Values from experiment

[lab-measured] MgF2 (293 to 423 K): volume thermal expansion coefficient = 32 10⁻⁶/K
[lab-measured] Fe3O4 (magnetite, 298 K): volume thermal expansion coefficient = 37.1 10⁻⁶/K
[lab-measured] K (solid at the melting point): volume thermal expansion coefficient = 250 10⁻⁶/K
[lab-measured] KMg3(Si3Al)O10F2 (C2/m, fluor-phlogopite, mean, below 400 C): volume thermal expansion coefficient = 39.1 10⁻⁶/K
[lab-measured] KBr (298 K): volume thermal expansion coefficient = 126 10⁻⁶/K
[lab-measured] CaMgSi2O6 (diopside, 1000 K): volume thermal expansion coefficient = 34 10⁻⁶/K
[lab-measured] NiO (trigonal, 298 K): volume thermal expansion coefficient = 32.39 10⁻⁶/K
[lab-measured] Ti (500 K): volume thermal expansion coefficient = 29.5 10⁻⁶/K
[lab-measured] CaCl2 (293 to 423 K): volume thermal expansion coefficient = 67 10⁻⁶/K
[lab-measured] K (273 K): volume thermal expansion coefficient = 228.2 10⁻⁶/K
[lab-measured] NaOH (mean over range, 293 to 393 K): volume thermal expansion coefficient = 84 10⁻⁶/K
[lab-measured] Hg2Cl2 (tetragonal, 298 K): volume thermal expansion coefficient = 103 10⁻⁶/K
[lab-measured] MgSiO3 (Pbcn, protoenstatite, 1300 K): volume thermal expansion coefficient = 40 10⁻⁶/K
[lab-measured] KMg3(Si3Al)O10F2 (C2/m, fluor-phlogopite, mean above 400 °C): volume thermal expansion coefficient = 30.6 10⁻⁶/K
[lab-measured] Ag (293 K): volume thermal expansion coefficient = 58.2 10⁻⁶/K
[lab-measured] Fe2O3 (R-3c, hematite, 298 K): volume thermal expansion coefficient = 29.53 10⁻⁶/K
[lab-measured] Na (85 to 290 K): volume thermal expansion coefficient = 186.5 10⁻⁶/K
[lab-measured] Zn2SiO4 (R-3, willemite, 300 K): volume thermal expansion coefficient = 2.3 10⁻⁶/K
[lab-measured] Mg2SiO4 (Fd-3m, spinel, in vacuum, from Grüneisen-theory fit to measured V/V0, 946 K): volume thermal expansion coefficient = 25.2 10⁻⁶/K
[lab-measured] Fe (three times the linear value): volume thermal expansion coefficient = 36 10⁻⁶/K
[lab-measured] As (trigonal, 298 K): volume thermal expansion coefficient = 16 10⁻⁶/K
[lab-measured] FeTiO3 (R-3, ilmenite, 297 to 1323 K): volume thermal expansion coefficient = 30.2 10⁻⁶/K
[lab-measured] KNa3Al4Si4O16 (nepheline, hexagonal, 298 K): volume thermal expansion coefficient = 20.9 10⁻⁶/K
[lab-measured] AlPO4 (α-berlinite, undoped): volume thermal expansion coefficient = 43.8 10⁻⁶/K
[lab-measured] CaAl2Al2Si2O10(OH)2 (margarite): volume thermal expansion coefficient = 27.769 10⁻⁶/K
[lab-measured] Pd (three times linear coefficient, 293 K): volume thermal expansion coefficient = 35.3 10⁻⁶/K
[lab-measured] Ca3SiO5 (300 K): volume thermal expansion coefficient = 25.7 10⁻⁶/K
[lab-measured] Mg(OH)2 (brucite, 300 to 650 K): volume thermal expansion coefficient = 80 10⁻⁶/K
[lab-measured] Ti (800 K): volume thermal expansion coefficient = 32.8 10⁻⁶/K
[lab-measured] Fe2O3 (hematite, 293 to 673 K): volume thermal expansion coefficient = 31 10⁻⁶/K
[lab-measured] PtSe2 (P-3m1, powder, Cd(OH)2 type, 293 to 556 K): volume thermal expansion coefficient = 31 10⁻⁶/K
[lab-measured] H2O (P63/mmc, ice Ih, 213.15 K): volume thermal expansion coefficient = 122 10⁻⁶/K